Researchers measured Ni3Si2 (film, average for polycrystalline thin film) and found that its Young's modulus is 167 GPa. Researchers measured Al3Ni (Pnma) and found that its Young's modulus is 143 GPa. When Al2O3 (ceramic, cutting tool ceramic, 293 K) is measured, the Young's modulus is 400 GPa. When C (Fd-3m, diamond) is measured, the Young's modulus is 1180 GPa. Researchers measured V2AlC (211 MAX phase) and found that its Young's modulus is 283 GPa. Researchers measured Fe (refined iron) and found that its Young's modulus is 197 GPa. When Al67Cu20Fe7Ru6 (icosahedral quasicrystal, 298 K) is measured, the Young's modulus is 142 GPa. When Cr (derived from reported single-crystal compliance constants, along [112]) is measured, the Young's modulus is 265 GPa.